Researchers measured LiF (bulk value, large indentation depth) and found that its microindentation hardness is 100 kgf/mm².
When TaB2 (50 g load, 293 K) is measured, the microindentation hardness is 2200 kgf/mm².
Researchers measured Zr3Al and found that its microindentation hardness is 445 kgf/mm².
When Nb2C (hexagonal) is measured, the microindentation hardness is 2120 kgf/mm².
When VB2 is measured, the microindentation hardness is 2080 kgf/mm².
Researchers measured VSi2 (hexagonal, approximate) and found that its microindentation hardness is 900 kgf/mm².
Researchers measured AgGaSe2 (10 and 20 g loads) and found that its microindentation hardness is 143 kgf/mm².
When TbB6 (load 100 g) is measured, the microindentation hardness is 2300 kgf/mm².
Researchers measured VC0.91 (polycrystal, approximate value, hot pressed, 11% porosity) and found that its microindentation hardness is 2300 kgf/mm².
Researchers measured MoSi2 (I4/mmm, C11b, 100 g load) and found that its microindentation hardness is 1290 kgf/mm².
When Cu3Si (η) is measured, the microindentation hardness is 400 kgf/mm².
Researchers measured Au2Pb and found that its microindentation hardness is 322 kgf/mm².